Laboratory data

## Bi2Sr2Ca2Cu3O10 (oxygen content not fixed)
Measured results
superconducting temperature: 110 K

## Au2Bi
Measured results
superconducting temperature: 1.7 K

## In (bulk metal)
Measured results
superconducting temperature: 3.407 K

## Bi2Sr2CaCu2O8 (Bi2212)
Measured results
superconducting temperature: 84 K